{"formula": "Si (maximum, for Co)", "source": "experimental", "solid solubility [per cm³]": 2.3e+16}